Values from experiment

[measured] Bi (approximate; to high-pressure form of unidentified structure): transition pressure = 26 kbar
[measured] AlSb (to sodium chloride type structure): transition pressure = 80 kbar
[measured] HgI2 (red, to yellow form, increasing pressure): transition pressure = 13 kbar
[measured] Hg (γ, orthorhombic, to hcp δ, 298 K): transition pressure = 370 kbar
[measured] Tl (298 K): transition pressure = 36.7 kbar
[measured] NiSO4 (VI, to NiSO4 VII, read from phase diagram, 603 K): transition pressure = 106 kbar
[measured] Cs (Im-3m, A2 (bcc), to A1 (fcc), 298 K): transition pressure = 23.7 kbar
[measured] CaCO3 (R-3c, calcite, to aragonite, 273 K): transition pressure = 3.4 kbar
[measured] SiO2 (β quartz, to α quartz, 1001 K): transition pressure = 6 kbar
[measured] Fe (Im-3m, bcc (α), to hcp (epsilon), shock-induced; product possibly mixed with fcc): transition pressure = 130 kbar
[measured] PbS (Pnma, orthorhombic, to CsCl type): transition pressure = 215 kbar
[measured] RbBr (Fm-3m, rock salt, to CsCl structure, 298 K): transition pressure = 4.5 kbar
[measured] CdTe (F-43m, zincblende, to NaCl structure, 298 K): transition pressure = 33.1 kbar
[measured] Ge (Fd-3m, powder, diamond cubic, to beta-Sn type tetragonal, onset on loading, water medium, 301 K): transition pressure = 80 kbar
[measured] PbF2 (Fm-3m, fluorite, to alpha-PbCl2 structure, approximate, 298 K): transition pressure = 4 kbar
[measured] La (V/V0 0.924 to 0.922): transition pressure = 22.9 kbar